- Na2Ti2Si2O9 (ramsayite, natural mineral): density (measured) 3.46 g/cm³
- Ca7(SiO4)3(OH)2 (Pnma, chegemite, X-ray density): density (measured) 2.884 g/cm³
- Na0.6Ca0.4Al1.4Si2.6O8 (plagioclase (andesine)): density (measured) 2.67 g/cm³
- (NH4)2(UO2)(NO3)4(H2O)2 (monoclinic): density (measured) 2.78 g/cm³